K₃Sb (α) possesses a bandgap of 1.1 eV.

K₂HgSnSe₄ is a semiconductor. Its bandgap is around 2.01 eV.